Laboratory data

Measurements on CaTiO3 (perovskite, monoclinic (pseudocubic), 294 K) yield a static permittivity of 140.
By experiment, one obtains for Sr(Yb0.5Ta0.5)O3 (ceramic, perovskite, microwave frequency) a static permittivity of 26.
By experiment, one obtains for Ba2Ti9O20 (ceramic, microwave frequency, citrate sol-gel powder) a static permittivity of 37.
By experiment, one obtains for AlN (approximate) a static permittivity of 8.
By experiment, one obtains for NH4H2PO4 (clamped, along c) a static permittivity of 15.
By experiment, one obtains for SiO2 (quartz, approximate value) a static permittivity of 5.
By experiment, one obtains for CdTe (polished on pitch, 293 K) a static permittivity of 10.4.
By experiment, one obtains for LiTaO3 (ferroelectric, 3m, unclamped (constant stress), along c) a static permittivity of 47.
Measurements on NaNO2 (orthorhombic, eps22, clamped, along b) yield a static permittivity of 5.2.
By experiment, one obtains for Al6Si2O13 (mullite) a static permittivity of 6.8.
By experiment, one obtains for NH3 (solid, 183 K) a static permittivity of 4.01.
By experiment, one obtains for Pb0.988(Ti0.48Zr0.52)0.976Nb0.024O3 (ceramic, poled soft PZT) a static permittivity of 1700.
By experiment, one obtains for CaLi0.1667Nb0.3333Ti0.5O3 (ceramic, microwave frequency, oxygen-deficient (O3-delta)) a static permittivity of 55.
By experiment, one obtains for SiC (300 K) a static permittivity of 9.66.
Measurements on Al2O3 (ceramic, at 50 Hz, 99% alumina, density 3.7 g/cm3, 298 K) yield a static permittivity of 9.
By experiment, one obtains for EuSe (at microwave frequency) a static permittivity of 12.1.